{"formula": "Os (273 K)", "source": "measured", "heat capacity [J/(mol K)]": 24.68}
{"formula": "Ni (fcc, 293 K)", "source": "measured", "heat capacity [J/(mol K)]": 25.8}
{"formula": "LiNO3(H2O)3 (298 K)", "source": "measured", "heat capacity [J/(mol K)]": 200}
{"formula": "MnO2 (291 K)", "source": "measured", "heat capacity [J/(mol K)]": 58.2}
{"formula": "Mg (290 to 373 K)", "source": "measured", "heat capacity [J/(mol K)]": 25.03}
{"formula": "SnO (298 K)", "source": "measured", "heat capacity [J/(mol K)]": 44.31}
{"formula": "Sn (mean over range, 273 to 373 K)", "source": "measured", "heat capacity [J/(mol K)]": 27.9}
{"formula": "Hf (mean over range, 273 to 373 K)", "source": "measured", "heat capacity [J/(mol K)]": 26.2}
{"formula": "AlN (ceramic, 95% purity, zero open porosity)", "source": "measured", "heat capacity [J/(mol K)]": 30.8}
{"formula": "Ni (298.15 K)", "source": "measured", "heat capacity [J/(mol K)]": 26.07}
{"formula": "CsOH (298 K)", "source": "measured", "heat capacity [J/(mol K)]": 68}
{"formula": "Co (293 K)", "source": "measured", "heat capacity [J/(mol K)]": 24.4}